Laboratory data

Task: give the experimental result for ZnTe (F-43m, zincblende, direct gap).
Answer: pressure slope of the gap 83 meV/GPa

Task: give the experimental result for Si (amorphous, film, sputtered, average shift of absorption edge up to 48 kbar, optical absorption).
Answer: pressure slope of the gap -10 meV/GPa

Task: give the experimental result for TlInSe2 (TlSe type, indirect gap).
Answer: pressure slope of the gap -148 meV/GPa

Task: give the experimental result for EuTe (Fm-3m, 4f-5d gap, optical absorption).
Answer: pressure slope of the gap -120 meV/GPa

Q: What pressure slope of the gap has been measured for InP (direct)?
A: 91 meV/GPa.

Q: What pressure slope of the gap has been measured for InP (5.8e+17 carriers per cm³, direct gap, n-type, linear coefficient of quadratic fit, photoluminescence, 298 K)?
A: 85 meV/GPa.

Task: give the experimental result for Si (indirect gap, 298 K).
Answer: pressure slope of the gap -14 meV/GPa

Q: What pressure slope of the gap has been measured for GaP (indirect gap, 300 K)?
A: -24 meV/GPa.